Measured properties

When AuCl3 (298 K) is measured, the formation enthalpy is -115.1 kJ/mol.
Researchers measured AgNO3 (standard enthalpy) and found that its formation enthalpy is -123.02 kJ/mol.
When NpCl4 (298 K) is measured, the formation enthalpy is -984 kJ/mol.
When TaSi2 is measured, the formation enthalpy is -116.8 kJ/mol.
Researchers measured TiO2 and found that its formation enthalpy is -938 kJ/mol.
Researchers measured TiO2 (rutile, 298 K) and found that its formation enthalpy is -944.75 kJ/mol.
Researchers measured P4O6 (298 K) and found that its formation enthalpy is -1641.2 kJ/mol.
Researchers measured Na2Te (298 K) and found that its formation enthalpy is -349.4 kJ/mol.
Researchers measured UTl3 (Pm-3m, AuCu3 type, 298 K) and found that its formation enthalpy is -60.2 kJ/mol.
Researchers measured Ba(ClO3)2(H2O) (C2/c, 298 K) and found that its formation enthalpy is -1066 kJ/mol.
Researchers measured Sb2O3 (cubic, 298 K) and found that its formation enthalpy is -716.1 kJ/mol.
When LiB5O8(H2O)5 is measured, the formation enthalpy is -5130.2 kJ/mol.
Researchers measured CsF (298 K) and found that its formation enthalpy is -553.5 kJ/mol.
When ZnS (P63mc, wurtzite, 298 K) is measured, the formation enthalpy is -189.6 kJ/mol.
Researchers measured La(OH)3 (298 K) and found that its formation enthalpy is -1408.7 kJ/mol.
Researchers measured CaAl2Si2O7(OH)2(H2O) (lawsonite, 298.15 K) and found that its formation enthalpy is -4879.1 kJ/mol.
When Co(NH3)6(NO3)3 is measured, the formation enthalpy is -1329.7 kJ/mol.
Researchers measured Ca(OH)2 (298.15 K) and found that its formation enthalpy is -986.09 kJ/mol.
When BeCl2 (β, 298 K) is measured, the formation enthalpy is -496.22 kJ/mol.
Researchers measured Au(OH)3 (298 K) and found that its formation enthalpy is -424.7 kJ/mol.
When As2O3 (Fd-3m, arsenolite, 298 K) is measured, the formation enthalpy is -657.06 kJ/mol.
When FeS (iron-rich pyrrhotite, α, 298 K) is measured, the formation enthalpy is -100 kJ/mol.
Researchers measured InI3 (298 K) and found that its formation enthalpy is -234.7 kJ/mol.
When CrO2 (298 K) is measured, the formation enthalpy is -588.66 kJ/mol.